Q: What second-harmonic coefficient has been measured for RbH2PO4 (tetragonal, d36)?
A: 0.36 pm/V.

Q: What second-harmonic coefficient has been measured for LiIO3 (P63, d33)?
A: 4.5 pm/V.

Q: What second-harmonic coefficient has been measured for KNbO3 (orthorhombic (mm2), d31, fundamental 1064 nm where available)?
A: -11.8 pm/V.

Q: What second-harmonic coefficient has been measured for HgGa2S4 (at 1064 nm, d36)?
A: 26 pm/V.

Q: What second-harmonic coefficient has been measured for Te (P3121, at 28000 nm, d11)?
A: 570 pm/V.

Q: What second-harmonic coefficient has been measured for SiO2 (d14)?
A: 0.003 pm/V.

Q: What second-harmonic coefficient has been measured for MgBaF4 (at 1060 nm, d33)?
A: 0.01 pm/V.

Task: give the experimental result for KNbO3 (at 1064 nm, d333 (d33)).
Answer: second-harmonic coefficient 22.3 pm/V